Measurements on SrTiO3 yield a refractive index of 2.5. By experiment, one obtains for NH4H2PO4 (at 530 nm, along c, 293 K) a refractive index of 1.5. Measurements on Ge (infrared material) yield a refractive index of 4. Measurements on NaCaB5O9(H2O)8 (P-1, at 589 nm, ulexite, greatest principal value) yield a refractive index of 1.5. By experiment, one obtains for NaF (Fm-3m, at 589 nm, NaCl structure, 298 K) a refractive index of 1.3. By experiment, one obtains for Al2O3 (film, visible range, approximate) a refractive index of 1.6. Measurements on Be3Al2Si6O18 (at 589 nm, beryl, yellow variety, average, in the basal plane) yield a refractive index of 1.6. Measurements on SrSO4 (at 589 nm, celestite) yield a refractive index of 1.6. Measurements on CuCaSiO4(H2O)2 (at 589 nm, stringhamite, middle principal value) yield a refractive index of 1.7. By experiment, one obtains for Mg2P2O7 (at 589 nm, monoclinic, greatest principal value) a refractive index of 1.6. Measurements on K2Ca23Si12O48 (at 589 nm, least principal value) yield a refractive index of 1.7. Measurements on LiTaO3 (at 450 nm, along c) yield a refractive index of 2.2. Measurements on SiO2 (at 800 nm, quartz, in the basal plane) yield a refractive index of 1.5. Measurements on MgCO3(H2O)3 (at 589 nm, nesquehonite, single value) yield a refractive index of 1.5. Measurements on Mo (at 633 nm) yield a refractive index of 3.7. By experiment, one obtains for AsSe (amorphous, film, at 1240 nm, annealed at 150 C then light-exposed) a refractive index of 2.7. By experiment, one obtains for CdS (at 750 nm, hexagonal, in the basal plane) a refractive index of 2.4. By experiment, one obtains for KNbO3 (at 514 nm, along b) a refractive index of 2.4. Measurements on Si (at 590 nm) yield a refractive index of 4. By experiment, one obtains for PbNb4O11 (at 457.9 nm, along c, 298 K) a refractive index of 2.5. Measurements on CaSiO3 (at 589 nm, wollastonite (β)) yield a refractive index of 1.6. Measurements on Mn2SiO4 (Pnma, at 589 nm, tephroite, greatest principal value) yield a refractive index of 1.8. By experiment, one obtains for Mn0.4Fe1.6SiO4 (Pnma, at 589 nm, olivine, greatest principal value) a refractive index of 1.9. Measurements on Ca3Si6O12(OH)6(H2O)5 (at 589 nm, nekoite, single value for triclinic crystal) yield a refractive index of 1.5.